The forbidden gap is 1.8 eV for Tl3VS4 and 2.6 eV for PrSF.